Reported measurements

compound & method & density [g/cm³] \\
\hline
CrSi (cubic) & experiment & 5.4 \\
SrB4O7 (Pmn21) & experiment & 4 \\
BaSO4 (barite) & experiment & 4.5 \\
SnI4(S8)2 (orthorhombic, X-ray density) & experiment & 2.9 \\
MnF2(H2O)4 (298 K) & experiment & 2 \\
FeS2 (pyrite, from specific gravity) & experiment & 5 \\
Ca3Al2(SiO4)3 (grossular garnet, 1300 K) & experiment & 3.5 \\
MgCO3 (R-3c, magnesite, natural sample, probably slightly iron-bearing) & experiment & 3 \\
Sn (448 K) & experiment & 7.2 \\
ThBe13 (given as specific gravity) & experiment & 4.1 \\
Rb3B3O4(OH)4(H2O)2 (Pna21, calculated from X-ray cell) & experiment & 3 \\
CeS2 (cubic) & experiment & 4.9 \\
Mn3O4 (I41/amd, hausmannite) & experiment & 4.8 \\
Gd3Ga5O12 (garnet) & experiment & 7 \\
Se (amorphous, red amorphous) & experiment & 4.3 \\
Ag0.7Pd0.3 & experiment & 11 \\
Na0.95Ca0.05Al1.05Si2.95O8 (albite, specific gravity) & experiment & 2.6 \\
Sb2Te3 (298 K) & experiment & 6.4 \\
Fe3(SiO4)2 (P21/c, laihunite, directly measured, natural mineral) & experiment & 4 \\
AlN (hexagonal, 293 K) & experiment & 3.2 \\
SrSO4 (celestine, 293 K) & experiment & 4 \\
Bi0.95Er0.05FeO3 (ceramic, rhombohedral perovskite, X-ray density, nominal composition) & experiment & 8.3 \\
YbIn2S4 (hexagonal) & experiment & 5.5 \\
Cd(OH)2 (hexagonal) & experiment & 4.8 \\
CuSO4(H2O)3 (Cc, bonattite, measured specific gravity) & experiment & 2.7 \\
ScP & experiment & 3.3 \\
HgS (cinnabar, 293 K) & experiment & 8.1 \\
MnAl2(SO4)4(H2O)22 (P21/c, apjohnite, X-ray density) & experiment & 1.9 \\
BaCN2 (orthorhombic, Pn21a or Pnma, X-ray density) & experiment & 3.1 \\
Mn8Si6O15(OH)10 (bementite) & experiment & 3.1 \\
Pb13As18S40 (rathite) & experiment & 5.4 \\
NbP (tetragonal) & experiment & 6.5 \\